Experimental results

| composition | unit cell, measured |
|---|---|
| ZnAl2Se4 (Fd-3m, spinel, metastable high-pressure phase) | a = 10.61 Å |
| K2Mo8O16 (monoclinic, unique axis c, gamma 90.14 deg) | a = 10.232 Å, b = 10.286 Å, c = 5.758 Å |
| Co0.85Cr0.15 (hcp) | a = 2.512 Å |
| VS (NiAs type) | a = 3.33 Å, c = 5.82 Å |
| Na2ReF6 (Na2SnF6 type) | a = 5.05 Å, b = 5.05 Å, c = 11.62 Å |
| CeOs2 (Fd-3m, C15 Cu2Mg type) | a = 7.593 Å |
| AgLiSO4 (high-temperature bcc, body-centred cubic anion lattice, 818 K) | a = 5.76 Å |
| ThAs2 (P4/nmm, Cu2Sb type) | a = 4.086 Å, c = 8.575 Å |
| CuSn (P63/mmc, NiAs type) | a = 4.19 Å, c = 5.08 Å |
| La0.6Sr0.4Co0.4Fe0.6O3 (powder, orthorhombic perovskite) | a = 5.442 Å, b = 5.474 Å, c = 7.709 Å |
| Ni0.75Zn0.25Fe2O4 (Fd-3m, spinel, 298 K) | a = 8.345 Å |
| Zr4Al3 (P-6, Zr4Al3 type) | a = 5.433 Å, c = 5.39 Å |
| SnTa3 (Pm-3n, A15, high state of order) | a = 5.28 Å |
| La1.85Sr0.15CuO4 (tetragonal) | a = 3.779 Å |
| ZrScMo2VO12 (orthorhombic, Pbcn setting, 298 K) | a = 13.166 Å, b = 9.494 Å, c = 9.586 Å |
| K3Yb(BO(OH)2)2(HPO4)2 (R-3) | a = 5.681 Å, c = 36.594 Å |